In the laboratory, Bi2Sr2CaCu2O8 (I4/mmm) shows a unit cell of a = 3.8 Å, c = 30.8 Å.
According to lab measurements, TlDySe2 (R-3m, α-NaFeO2 type) has a unit cell of a = 4.19 Å.
In the laboratory, EuO (Fm-3m) shows a unit cell of a = 5.141 Å.
In the laboratory, (NH4)2Fe(SO4)2(H2O)6 (mohrite) shows a unit cell of a = 6.237 Å, b = 12.613 Å, c = 9.292 Å.
According to lab measurements, NaMg3Al6(BO3)3Si6O18(OH)4 (R3m, dravite) has a unit cell of a = 15.931 Å, c = 7.197 Å.
In the laboratory, NaAl11O17 (P63/mmc, β-alumina) shows a unit cell of a = 5.595 Å, c = 22.49 Å.
According to lab measurements, Fe0.975Sb0.025 (α-Fe solid solution, bcc, Sb-saturated at 600 C, 5.3 wt% Sb) has a unit cell of a = 2.884 Å.
In the laboratory, Au0.525Cd0.475 (Pm-3m, CsCl type, 673 K) shows a unit cell of a = 3.34 Å.
In the laboratory, Pb2(BO2)(OH)SO4 (monoclinic) shows a unit cell of a = 6.982 Å, b = 5.392 Å, c = 8.167 Å.
According to lab measurements, Cu5FeS4 (high-bornite, cubic, natural specimen, 413 K) has a unit cell of a = 5.5 Å.
In the laboratory, Nd4Si2O7N2 shows a unit cell of a = 7.839 Å, b = 10.737 Å, c = 11.022 Å.
In the laboratory, Ca0.8Mg1.2Si2O6 (clinopyroxene (diopside type), 1373 K) shows a unit cell of a = 9.823 Å, b = 9.06 Å, c = 5.287 Å.
According to lab measurements, Ba2Sr2Cu4O8 (film, epitaxial on SrTiO3, unspecified excess oxygen) has a unit cell of c = 23.75 Å.
According to lab measurements, Ga2Se3 (monoclinic) has a unit cell of a = 6.661 Å, b = 11.652 Å, c = 6.645 Å.
In the laboratory, CaSiO3 (wollastonite (-1T), triclinic) shows a unit cell of a = 7.94 Å, b = 7.32 Å, c = 7.07 Å.
According to lab measurements, RuB1.1 (P-6m2, WC type, approximate composition) has a unit cell of a = 2.852 Å, c = 2.855 Å.